ZnSe (film, n-type, approximate, MBE epitaxial film on GaAs(100)) was studied experimentally, and its electron mobility equals 300 cm²/(V s).
As measured, ZnS (undoped, 300 K) is found to have an electron mobility of 140 cm²/(V s).
As measured, ZnS (298 K) is found to have an electron mobility of 180 cm²/(V s).
TiS2 (pristine, acoustic phonon scattering dominant) was studied experimentally, and its electron mobility equals 7.5 cm²/(V s).
As measured, GaAs (1e+16 carriers per cm³, n-type, Te-doped, horizontal Bridgman, Hall, 300 K) is found to have an electron mobility of 2690 cm²/(V s).
As measured, GaAs (300 K) is found to have an electron mobility of 7500 cm²/(V s).
As measured, TiO2 (298 K) is found to have an electron mobility of 0.2 cm²/(V s).
AlN (film, 1.8e+15 carriers per cm³, n-type, Si-doped, dislocation density 1e9 cm-2, 300 K) was studied experimentally, and its electron mobility equals 125 cm²/(V s).
As measured, Si (1e+13 carriers per cm³, n-type, 298 K) is found to have an electron mobility of 1350 cm²/(V s).
ZnO (film, 1e+20 carriers per cm³, In-doped, sputtered, Hall) was studied experimentally, and its electron mobility equals 13 cm²/(V s).
SiC (P63mc, 6H, purest material, drift, 300 K) was studied experimentally, and its electron mobility equals 300 cm²/(V s).
SnS2 (n-type, vapor transport, annealed 500 C in <1 atm sulfur, 298 K) was studied experimentally, and its electron mobility equals 46 cm²/(V s).
As measured, SiC (α, pure material, 300 K) is found to have an electron mobility of 400 cm²/(V s).
As measured, In0.72Ga0.28As0.60P0.40 (film, 1.2e+16 carriers per cm³, undoped n-type LPE layer, nominal composition, Hall, 77 K) is found to have an electron mobility of 2790 cm²/(V s).
C (monolayer, graphene, approximate value, in the basal plane) was studied experimentally, and its electron mobility equals 20000 cm²/(V s).
TbB4 (ceramic, 1e+22 carriers per cm³, single-band analysis, corrected for porosity, Hall, 293 K) was studied experimentally, and its electron mobility equals 20 cm²/(V s).